Experimental results

Researchers measured Pb and found that its work function is 4.04 eV.
Researchers measured W and found that its work function is 4.82 eV.
When Al ((111) face) is measured, the work function is 4.3 eV.
When Rb (approximate value) is measured, the work function is 2.1 eV.
Researchers measured Ag and found that its work function is 4.33 eV.
Researchers measured Ta2O5 and found that its work function is 5.2 eV.
When Fe (γ, flagged relatively uncertain) is measured, the work function is 4.68 eV.
When Nb (Im-3m, bcc) is measured, the work function is 3.99 eV.
Researchers measured In (tetragonal) and found that its work function is 4.12 eV.
Researchers measured Mg and found that its work function is 3.97 eV.
When GaAs (film, (001) face, 4x6 reconstruction, Fermi level pinned) is measured, the work function is 4.95 eV.
Researchers measured MoO3 (approximate value) and found that its work function is 6.9 eV.
When Te (approximate) is measured, the work function is 4.73 eV.
Researchers measured Y2O3 (effective Richardson value) and found that its work function is 2.4 eV.
Researchers measured Cu and found that its work function is 4.35 eV.
Researchers measured Ni (average value) and found that its work function is 4.96 eV.